Values from experiment

[lab-measured] Hg3AsSe4Br (hexagonal): unit cell = c = 9.47 Å